Reported measurements

Experiments find that GaSb (300 K) has a unit cell of a = 6.1 Å.
Experiment gives LaInO3 (orthorhombic perovskite, 298 K) a unit cell of a = 5.723 Å, b = 5.914 Å, c = 8.207 Å.
Experiment gives Li2FeSiO4 (Pmnb) a unit cell of a = 6.285 Å, b = 10.659 Å, c = 5.036 Å.
Experiment gives K4Pb6(PO4)4(SO4)2 (hexagonal) a unit cell of a = 9.839 Å, c = 7.335 Å.
Experiment gives GaN (relaxed) a unit cell of c = 5.185 Å.
Experiments find that CuS (P63/mmc, covellite) has a unit cell of a = 3.794 Å, c = 16.332 Å.
Experiments find that Ba3La2(BO3)4 has a unit cell of a = 7.734 Å, b = 17.043 Å, c = 9.056 Å.
Experiment gives W3Re (Pm-3n, film, A15) a unit cell of a = 5.018 Å.
Experiments find that Y (P63/mmc, hcp, 293 K) has a unit cell of a = 3.663 Å.
Experiments find that TlTbS2 (monoclinic, unique axis c) has a unit cell of a = 7.09 Å, b = 15.89 Å, c = 4.07 Å.
Experiments find that PtNi3 (Pm-3m, L1_2) has a unit cell of a = 3.65 Å.
Experiments find that In(OH)3 (Im-3, dzhalindite) has a unit cell of a = 7.95 Å.
Experiments find that ZnS (4H) has a unit cell of a = 3.806 Å, c = 12.44 Å.
Experiments find that As4S3 (α, dimorphite-I) has a unit cell of a = 9.07 Å, b = 8.01 Å, c = 10.3 Å.
Experiment gives Ba(OH)2 (Pnma setting) a unit cell of a = 11.03 Å, b = 16.56 Å, c = 7.11 Å.
Experiment gives FeSO4 (orthorhombic) a unit cell of a = 6.59 Å, b = 7.975 Å, c = 5.225 Å.